| compound | density [g/cm³], experimental |
|---|---|
| Mg3(PO4)2(H2O)8 (bobierrite, synthetic) | 2.195 |
| BeB2 (hexagonal, theoretical density) | 2.42 |
| Pd6.2SnTe2 (tetragonal, calculated from X-ray cell) | 10.24 |
| ZrC | 6.66 |
| CdSO4 (given as specific gravity) | 4.691 |
| Ca5(PO4)3(OH) (hydroxyapatite, relative density) | 3.155 |
| NaYb3GeS7 (hexagonal, calculated from X-ray cell) | 6.007 |
| CsBi4Te6 (C2/m, X-ray density, 293 K) | 7.088 |
| IrP3 (Im-3, skutterudite, 298 K) | 7.36 |
| Mg0.85Fe0.15SiO3 (orthopyroxene) | 3.335 |
| NaAlSi2O6 (jadeite, natural, 298 K) | 3.35 |
| Rb3Bi (cubic) | 4.27 |